Measured properties

Experiment gives Ni (1173 K) a resistivity of 45.5 μΩ cm. Experiment gives Ni0.82Fe0.18 (film, 251.5 nm thick film on glass) a resistivity of 19.7 μΩ cm. Experiment gives UAl2 (Fd-3m, polycrystal, C15 cubic Laves, residual resistivity subtracted; arc-melted sample with microcracks, 300 K) a resistivity of 125 μΩ cm. Experiment gives Ho (electrical conductivity, 298 K) a resistivity of 90.9 μΩ cm. Experiment gives Yb (Fm-3m, fcc, 273 K) a resistivity of 30 μΩ cm. Experiment gives Os (P63/mmc, hcp, 293 K) a resistivity of 8.12 μΩ cm. Experiments find that Ag (291 K) has a resistivity of 1.58 μΩ cm. Experiment gives Pd (fcc, 273 K) a resistivity of 10 μΩ cm. Experiments find that Cr (425 K) has a resistivity of 18 μΩ cm. Experiments find that Cs (ideal part, residual resistivity excluded, 273 K) has a resistivity of 19 μΩ cm. Experiment gives NbBe12 (300 K) a resistivity of 55.6 μΩ cm. Experiments find that TaSi2 (film, approximate value) has a resistivity of 50 μΩ cm. Experiments find that Cu (ETP copper C11000) has a resistivity of 1.7 μΩ cm. Experiments find that Al0.945Mg0.055 (polycrystal, 400 K) has a resistivity of 6.51 μΩ cm. Experiments find that Nb (293 K) has a resistivity of 13.6 μΩ cm. Experiment gives Al (773 K) a resistivity of 8.9 μΩ cm. Experiments find that Ti (P63/mmc, hcp, approximate, 293 K) has a resistivity of 42 μΩ cm. Experiments find that Ti (P63/mmc, hcp, 293 K) has a resistivity of 42 μΩ cm. Experiments find that Au (commercially pure, 293 K) has a resistivity of 2.2 μΩ cm. Experiment gives TaB (orthorhombic, 298 K) a resistivity of 100 μΩ cm. Experiment gives Na (given as electrical conductivity) a resistivity of 4.17 μΩ cm. Experiment gives Cr (Im-3m, A2 (bcc), 293 K) a resistivity of 14.1 μΩ cm. Experiment gives Fe0.612Ni0.388 (400 K) a resistivity of 73.9 μΩ cm. Experiments find that Cu0.946Ni0.054 (400 K) has a resistivity of 8.62 μΩ cm.